Reported measurements

As measured, Bi (film, approximate, very thin film about 10 nm; bulk not superconducting at 1 atm) is found to have a superconducting temperature of 6 K.
As measured, Hf28Nb8Ta8Ti28Zr28 (Im-3m) is found to have a superconducting temperature of 4.5 K.